In the laboratory, Zn(OH)2 (ε) shows a density of 3.05 g/cm³.

According to lab measurements, VB2 (hexagonal, theoretical density) has a density of 5.07 g/cm³.

In the laboratory, Na6K2(Al6Si6O24)(SO4)(H2O)2 (pitiglianoite, calculated from X-ray cell) shows a density of 2.394 g/cm³.

According to lab measurements, AlSb (solid at melting point, 1353 K) has a density of 4.18 g/cm³.

In the laboratory, Ti2AlC shows a density of 4.11 g/cm³.

According to lab measurements, Al2Si2O5(OH)4 (dickite) has a density of 2.589 g/cm³.

According to lab measurements, HgEuGeS4 (orthorhombic, calculated from lattice parameters) has a density of 5.454 g/cm³.

In the laboratory, Pu0.98Ga0.02 (δ, fcc, Ga-stabilized, 0.6 weight % Ga) shows a density of 15.76 g/cm³.